Experimental results

Task: give the experimental result for Cs (sublimation enthalpy).
Answer: cohesive energy 77.6 kJ/mol

Task: give the experimental result for Dy (standard enthalpy of atomisation).
Answer: cohesive energy 290.4 kJ/mol

Q: What cohesive energy has been measured for Li (298 K)?
A: 163.2 kJ/mol.

Task: give the experimental result for In (atomisation enthalpy at 298 K, from standard state, 298 K).
Answer: cohesive energy 243 kJ/mol

Q: What cohesive energy has been measured for Mo (heat of atomization at 298 K, 298 K)?
A: 659 kJ/mol.

Task: give the experimental result for MgTe.
Answer: cohesive energy 571 kJ/mol

Q: What cohesive energy has been measured for Si (standard enthalpy of atomisation)?
A: 439 kJ/mol.

Task: give the experimental result for Cs (sublimation enthalpy at 298 K, 298 K).
Answer: cohesive energy 78 kJ/mol

Task: give the experimental result for TiO (standard enthalpy of atomisation at 298 K, 298 K).
Answer: cohesive energy 1238.8 kJ/mol

Task: give the experimental result for Fe (enthalpy of formation of monatomic gas).
Answer: cohesive energy 398 kJ/mol

Task: give the experimental result for Cd (atomization enthalpy at 298 K, 298 K).
Answer: cohesive energy 112 kJ/mol

Task: give the experimental result for Bi (atomization enthalpy of standard state, 298 K).
Answer: cohesive energy 209.6 kJ/mol

Task: give the experimental result for Ti (enthalpy of atomisation).
Answer: cohesive energy 473.63 kJ/mol

Q: What cohesive energy has been measured for Re (sublimation enthalpy)?
A: 770 kJ/mol.

Task: give the experimental result for SnCl2 (atomisation enthalpy at 298 K, 298 K).
Answer: cohesive energy 870.6 kJ/mol

Task: give the experimental result for Mg (enthalpy of atomisation at 298 K, 298 K).
Answer: cohesive energy 147.7 kJ/mol

Q: What cohesive energy has been measured for Mg (enthalpy of atomisation at 298 K, 298 K)?
A: 146 kJ/mol.

Q: What cohesive energy has been measured for W (sublimation enthalpy)?
A: 850 kJ/mol.

Q: What cohesive energy has been measured for Nd (atomisation enthalpy at 298 K from standard-state element, 298 K)?
A: 326.9 kJ/mol.

Task: give the experimental result for Dy (heat of sublimation at 298 K, 298 K).
Answer: cohesive energy 290.4 kJ/mol

Task: give the experimental result for Si (standard enthalpy of atomisation).
Answer: cohesive energy 450 kJ/mol

Q: What cohesive energy has been measured for W (Im-3m, bcc)?
A: 835.5 kJ/mol.

Q: What cohesive energy has been measured for Pt (atomisation enthalpy at 25 C, 298 K)?
A: 565.7 kJ/mol.

Task: give the experimental result for Y (enthalpy of atomisation at 298 K, from standard state, 298 K).
Answer: cohesive energy 424.7 kJ/mol